compound & method & linear thermal expansion coefficient [10⁻⁶/K] \\
\hline
C (Fd-3m, diamond, natural diamond, 500 K) & experiment & 2.7 \\